Laboratory data

Q: What Vickers hardness has been measured for TiB2 (ceramic, hot-pressed at 1800 C, 97.8% dense, 573 K)?
A: 13.9 GPa.

Q: What Vickers hardness has been measured for (ZrO2)0.97(Y2O3)0.03 (ceramic, tetragonal, grain size 1.79 um)?
A: 10.9 GPa.

Q: What Vickers hardness has been measured for Fe (Im-3m, α)?
A: 0.608 GPa.

Task: give the experimental result for Al2O3 (ceramic, >99.7% pure, no MgO, recrystallised, density 3.6-3.89 g/cm3).
Answer: Vickers hardness 16.3 GPa

Task: give the experimental result for Si3N4.
Answer: Vickers hardness 21 GPa

Task: give the experimental result for Al5FeSi (β, monoclinic).
Answer: Vickers hardness 5.8 GPa

Q: What Vickers hardness has been measured for SiO2 (amorphous, optical fibre glass)?
A: 6.654 GPa.

Task: give the experimental result for AlN (298 K).
Answer: Vickers hardness 12 GPa

Q: What Vickers hardness has been measured for Al2O3 (ceramic, 99.997% pure, coarse grain (≥20 µm))?
A: 15 GPa.

Q: What Vickers hardness has been measured for B4.55C (polycrystal, rhombohedral, load 200 gf)?
A: 33.8 GPa.

Q: What Vickers hardness has been measured for ZrC (ceramic)?
A: 27 GPa.

Task: give the experimental result for NbC ((100) face, Meyer hardness, 1.08 HV).
Answer: Vickers hardness 25.92 GPa

Task: give the experimental result for VC0.88 (Fm-3m, B1 (NaCl), prepared by gas carburization of metal, 300 K).
Answer: Vickers hardness 31 GPa

Task: give the experimental result for Al2O3 (ceramic, α, 99.5% pure, about 0% porosity, 17 um grains).
Answer: Vickers hardness 14.7 GPa

Task: give the experimental result for Re (hcp, Meyer hardness, 1.08 HV, load about 2 N).
Answer: Vickers hardness 3.024 GPa

Task: give the experimental result for WC (hexagonal, microhardness, approximate, 1300 K).
Answer: Vickers hardness 12 GPa